Laboratory data

## BaFe12O19 (hexagonal)
Experimental results
Curie temperature: 723 K

## Gd5Si2Ge2
Experimental results
Curie temperature: 276 K

## Co0.8Mn1.2P (approximate)
Experimental results
Curie temperature: 445 K

## PtMnSn
Experimental results
Curie temperature: 330 K

## Ge0.983Mn0.017Te (polycrystal, 1.3e+21 carriers per cm³, rhombohedrally distorted NaCl)
Experimental results
Curie temperature: 6.5 K

## Gd0.586Dy0.414 (apparent)
Experimental results
Curie temperature: 244 K

## Eu8Ga16Ge30 (Pm-3n, type-I clathrate)
Experimental results
Curie temperature: 36 K

## CuCr2Te4 (approximate)
Experimental results
Curie temperature: 360 K